Laboratory data

## Fe (Fm-3m, γ, fcc, for Fe-Fe, 1223 K)
Experimental results
bond length: 2.5815 Å

## Cu3AsS4 (Pmn21, enargite, shortest of the As-S distances, for As-S)
Experimental results
bond length: 2.162 Å

## K3Hg(NO2)4(NO3) (first nitrite ligand, shorter bond, for Hg-O)
Experimental results
bond length: 2.414 Å

## CaYb2O4 (Pnma, CaFe2O4 type, for Ca-O)
Experimental results
bond length: 2.49 Å

## BeCl2 (for Be-Cl)
Experimental results
bond length: 2.02 Å

## MnSO4(H2O) (C2/c, monoclinic, kieserite type, S-O(1), for S-O)
Experimental results
bond length: 1.5 Å

## K0.88Mg2.56Si4O10F2 (1M mica, mean over O and F, octahedral M1 site, for Mg-O)
Experimental results
bond length: 2.062 Å

## Er (P63/mmc, α (hcp), mean over the 12 nearest neighbours, for Er-Er, 298 K)
Experimental results
bond length: 3.51 Å

## Be2BO3(OH) (average in BeO4 groups, for Be-O)
Experimental results
bond length: 1.63 Å

## Ag3SCN(NO3)2 (P-1, shortest Ag-S distance, error about 0.1 A, for Ag-S)
Experimental results
bond length: 2.52 Å

## V2O5 (α, short apical vanadyl V=O bond, for V-O)
Experimental results
bond length: 1.58 Å

## Na8(AlGeO4)6Cl2 (sodalite, for Al-O)
Experimental results
bond length: 1.74 Å